Experimental results

Measurements on Fe0.9891V0.0109 (polycrystal, γ, paramagnetic, for Fe, 1373 to 1573 K) yield an activation energy of diffusion of 66 kcal/mol.
By experiment, one obtains for Fe0.48Al0.52 (polycrystal, for Fe) an activation energy of diffusion of 66 kcal/mol.
Measurements on NiCr2O4 (for Cr) yield an activation energy of diffusion of 76 kcal/mol.
By experiment, one obtains for Mo (for Mo, 2153 to 2543 K) an activation energy of diffusion of 110 kcal/mol.